Measured properties

Researchers measured Mn2SiO4 (Pnma, at 589 nm, olivine, least principal value) and found that its refractive index is 1.77.

Researchers measured Si (mean value) and found that its refractive index is 3.4.

When Ca4Al2O6Cl2(H2O)10 (at 589 nm, hexagonal, in the basal plane) is measured, the refractive index is 1.55.

Researchers measured CaMgSiO4 (at 589 nm, monticellite, greatest principal value) and found that its refractive index is 1.664.

When CdSiO3 (at 589 nm, orthorhombic, single value) is measured, the refractive index is 1.739.

Researchers measured As10Ge30S60 (amorphous, film, at 632.8 nm, before light exposure, film under 100 nm thick) and found that its refractive index is 2.336.

When Na0.23Ca0.77Al1.77Si2.23O8 (at 589 nm, bytownite (plagioclase), natural mineral, minor K and Fe, greatest principal value) is measured, the refractive index is 1.5754.

When (PbMg0.3333Nb0.6667O3)0.70(PbTiO3)0.30 (at 633 nm, poled along <111>, along c, 298 K) is measured, the refractive index is 2.598.

When K2Na6Be4Si14O36(H2O)9 (at 589 nm, lovdarite, least principal value) is measured, the refractive index is 1.513.

Researchers measured K2PtCl4 (P4/mmm, at 589 nm, in the basal plane) and found that its refractive index is 1.683.

When CuBr (at 589 nm, cubic, 298 K) is measured, the refractive index is 2.117.

When C0.683H0.317 (amorphous, film, a-C:H, from n-hexane, 400 V bias) is measured, the refractive index is 2.04.

Researchers measured MnSO4(H2O)4 (at 589 nm, anisotropic crystal) and found that its refractive index is 1.518.

Researchers measured NaNO3 (at 434 nm, in the basal plane, 298 K) and found that its refractive index is 1.6126.

Researchers measured SiO2 (at 66138 nm, quartz, along c, 298 K) and found that its refractive index is 2.2089.

When Mg3Nd2(NO3)12(H2O)24 (at 589 nm, hexagonal, in the basal plane) is measured, the refractive index is 1.5266.

When CaHPO4 (at 589 nm, least principal value) is measured, the refractive index is 1.587.

Researchers measured CaCO3 (Pnma, at 589 nm, aragonite, vibration along a, middle principal value) and found that its refractive index is 1.681.

When ZnSiAs2 (I-42d, at 2000 nm, in the basal plane) is measured, the refractive index is 3.2405.

Researchers measured Na3AlF6 (film, cryolite, representative value for 1-8 um) and found that its refractive index is 1.28.

Researchers measured FeF2 (at 589 nm, greatest principal value) and found that its refractive index is 1.524.

When Si (at 8000 nm) is measured, the refractive index is 3.42.

Researchers measured LiNbO3 (along c) and found that its refractive index is 2.277.

When KBF4 (Pnma, at 589 nm, orthorhombic, least principal value) is measured, the refractive index is 1.3239.